formula	shear modulus (measured) [GPa]
Mg2Si (Fm-3m, Voigt average from measured stiffnesses)	47.6
Pt (polycrystal, annealed, commercial purity)	61
CaSO4(H2O)2 (gypsum, isotropic aggregate, 298 K)	15.7
KPb2Cl5 (P21/c, monoclinic, G66 component)	14.3
TiO2 (P42/mnm, rutile)	108.1
SiC (α)	171
ZnTe (F-43m, zincblende, on (111) plane, derived from elastic constants, along in (111) plane)	20.57
NaCl (isotropic average from single-crystal constants, 600 K)	12.11
KI (Fm-3m, rock salt, Hill average of single-crystal constants, 295 K)	5.97
Mg (P63/mmc, hcp, 298 K)	18
Mg1.82Fe0.18SiO4 (Pnma, olivine, isotropic average, 298 K)	77.6
Al (polycrystal, commercial purity, Al 9905)	27
Sn3N4 (Fd-3m, γ, spinel)	64
Ti (polycrystal, hcp, Hill average of single-crystal constants)	43.3
PbS (Fm-3m, rock salt)	27.4
Fe (shear on (1-10) plane, along [111])	60
Ni	79
NbC0.98 (used for 600 C calculation)	193
Ce	12.06
Cu (polycrystal, recrystallised electrolytic copper, 293 K)	46.4
Al2O3 (isotropic average)	162
NaCl (Fm-3m, rock salt, Hill average from single-crystal constants, 297 K)	14.69
AgCl	8.1
PbTe (Fm-3m, altaite)	19